Values from experiment

Researchers measured K2Pd(SCN)4 and found that its monoclinic angle β is 98.2 °. When HfS3 is measured, the monoclinic angle β is 97.4 °. When TlHgAsS3 (christite, synthetic) is measured, the monoclinic angle β is 96.71 °. Researchers measured Pb5S2I6 (monoclinic) and found that its monoclinic angle β is 98 °. Researchers measured Nb2PdS6 and found that its monoclinic angle β is 114.7 °. When CaZn11(UO2)(CO3)3(OH)20(H2O)4 (znucalite) is measured, the monoclinic angle β is 101.13 °. When As2S3 (orpiment, monoclinic) is measured, the monoclinic angle β is 90.45 °. Researchers measured Ag2Te (monoclinic) and found that its monoclinic angle β is 112.9 °. When (H2GaNH2)3 (monoclinic, 106 K) is measured, the monoclinic angle β is 110.84 °. Researchers measured LiVP2O7 and found that its monoclinic angle β is 109.01 °. Researchers measured Ca2Al2FeO(SiO4)(Si2O7)(OH) (epidote) and found that its monoclinic angle β is 115.4 °. When Na2CaFe5Al2Si6O22(OH)2 (mboziite, monoclinic amphibole, natural mineral) is measured, the monoclinic angle β is 105.5 °. When RbCdI3(H2O) is measured, the monoclinic angle β is 90.6 °. When Ba2SnTe5 (monoclinic) is measured, the monoclinic angle β is 91.585 °. When RbVP2O7 (NaFeP2O7 (I) type) is measured, the monoclinic angle β is 105.74 °. When Bi(PO3)3 is measured, the monoclinic angle β is 93.35 °.